Laboratory data

In the laboratory, RbO2 (I4/mmm, CaC2 type, per O2- superoxide anion, room-temperature phase, for O) shows an effective paramagnetic moment of 2.05 μB.

According to lab measurements, Tm (hcp, for Tm) has an effective paramagnetic moment of 7.6 μB.

According to lab measurements, DyFeSi (P4/nmm, PbFCl type, for Dy) has an effective paramagnetic moment of 10.57 μB.

According to lab measurements, MnSO4(HgO)2 (at given temperature, Curie-Weiss law not obeyed, for Mn, 83 K) has an effective paramagnetic moment of 5.35 μB.

According to lab measurements, Li7UO6 (for U, 4 to 300 K) has an effective paramagnetic moment of 0.45 μB.

According to lab measurements, MnCl2(H2O)4 (for Mn) has an effective paramagnetic moment of 5.94 μB.

In the laboratory, Fe0.91Co0.09S (mean per metal atom, Curie-Weiss fit) shows an effective paramagnetic moment of 5.2 μB.

In the laboratory, Gd0.9Ir4Sb10.2Sn1.8 (Im-3, filled skutterudite, for Gd) shows an effective paramagnetic moment of 8.48 μB.

According to lab measurements, Rb2V(SO4)2(H2O)6 (Tutton salt, temperature independent, for V) has an effective paramagnetic moment of 3.77 μB.

According to lab measurements, CeB6 (for Ce) has an effective paramagnetic moment of 2.51 μB.

In the laboratory, Ni0.20Co0.80As3 (Im-3, skutterudite, for Ni) shows an effective paramagnetic moment of 0.804 μB.

According to lab measurements, NiTiO3 (R-3, ilmenite, for Ni) has an effective paramagnetic moment of 3.24 μB.

According to lab measurements, Nd (P63/mmc, α, for Nd, 298 K) has an effective paramagnetic moment of 3.45 μB.

According to lab measurements, DyPt2Si2 (for Dy) has an effective paramagnetic moment of 10.59 μB.

According to lab measurements, TbNi2B2C (for Tb, in the basal plane, 150 to 300 K) has an effective paramagnetic moment of 10.48 μB.

In the laboratory, PrIr2Zn19.5Ga0.5 (Fd-3m, CeCr2Al20 type, Curie-Weiss fit above 20 K, 0.1 T, for Pr) shows an effective paramagnetic moment of 3.66 μB.

In the laboratory, Rh(NH3)6Cl3 (low-spin d6, only temperature-independent paramagnetism, for Rh, 90 K) shows an effective paramagnetic moment of 0.16 μB.

According to lab measurements, EuB6 (for Eu, 80 to 300 K) has an effective paramagnetic moment of 8.1 μB.

According to lab measurements, ThCo2Ge2 (I4/mmm, ThCr2Si2 type, for Co) has an effective paramagnetic moment of 1.37 μB.

According to lab measurements, Mn2Ga5 (for Mn, 463 to 723 K) has an effective paramagnetic moment of 2.45 μB.

In the laboratory, Yb0.8Sc0.2CuAl (P-62m, Fe2P type, high-temperature Curie-Weiss fit, up to 1000 K, for Yb) shows an effective paramagnetic moment of 4.3 μB.

According to lab measurements, FeSi0.5Ge0.5 (P213, polycrystal, cubic FeSi type, fit above 250 K, for Fe) has an effective paramagnetic moment of 3.87 μB.

In the laboratory, KFe(SO4)2(H2O)12 (for Fe, 80 K) shows an effective paramagnetic moment of 5.89 μB.

According to lab measurements, UPt3 (P63/mmc, MgCd3 type, for U) has an effective paramagnetic moment of 2.6 μB.

According to lab measurements, NdSb (Fm-3m, cubic, for Nd) has an effective paramagnetic moment of 3.75 μB.

In the laboratory, SmI2 (for Sm) shows an effective paramagnetic moment of 3.52 μB.

According to lab measurements, CeB6 (for Ce) has an effective paramagnetic moment of 2.49 μB.

In the laboratory, GdPdSb (P63/mmc, CaIn2 type, for Gd) shows an effective paramagnetic moment of 8.1 μB.

In the laboratory, OsCl2 (from susceptibility, for Os) shows an effective paramagnetic moment of 0.4 μB.

In the laboratory, UAsS (P4/nmm, ZrSiS type, for U) shows an effective paramagnetic moment of 3.34 μB.

According to lab measurements, CuSO4(H2O)5 (from Curie constant, for Cu) has an effective paramagnetic moment of 1.92 μB.

According to lab measurements, UBe13 (Fm-3c, NaZn13 type, from data above 200 K, for U) has an effective paramagnetic moment of 3 μB.